{"formula": "Ba2NaNb5O15 (orthorhombic 2mm)", "source": "lab-measured", "elastic constant C55 [GPa]": 66}
{"formula": "Mg2SiO4 (forsterite, adiabatic, 298 K)", "source": "lab-measured", "elastic constant C55 [GPa]": 81}